Al (99.75% Al, 293 K) by measurement -> density 2700 kg/m³
SiO2 (β-quartz (high temperature), high-temperature phase) by measurement -> density 2530 kg/m³
YCrO3 (Pnma) by measurement -> density 5780 kg/m³
Ne (solid) by measurement -> density 1440 kg/m³
Mo2N (Pm-3m, Fe4N type) by measurement -> density 9460 kg/m³
Zn4Si2O7(OH)2(H2O) (Imm2, hemimorphite) by measurement -> density 3450 kg/m³
CaB6 (Pm-3m, CaB6 type) by measurement -> density 2460 kg/m³
FeOOH (Cmcm, lepidocrocite, γ) by measurement -> density 3950 kg/m³
W (2000 K) by measurement -> density 18800 kg/m³
Mg by measurement -> density 1720 kg/m³
TaO2 by measurement -> density 9950 kg/m³
Ca12Al14O32F2 by measurement -> density 2730 kg/m³
Be3N2 (Ia-3, α, Mn2O3 type) by measurement -> density 2710 kg/m³
Ne (solid, solid cryogen) by measurement -> density 1490 kg/m³
Mg (standard conditions) by measurement -> density 1740 kg/m³
Ir (Fm-3m, fcc) by measurement -> density 22600 kg/m³
B (300 K) by measurement -> density 2500 kg/m³
Lu (polycrystal, 1000 K) by measurement -> density 9580 kg/m³
In (tetragonal 4/mmm) by measurement -> density 7300 kg/m³
Tm2Ti2O7 (Fd-3m) by measurement -> density 7010 kg/m³
NaHSO4 (triclinic, 293 K) by measurement -> density 2440 kg/m³
Ge (293 K) by measurement -> density 5300 kg/m³
NH4H2PO4 (tetragonal, 298 K) by measurement -> density 1800 kg/m³
Ge2Sb2Te5 (amorphous, film, 298 K) by measurement -> density 5870 kg/m³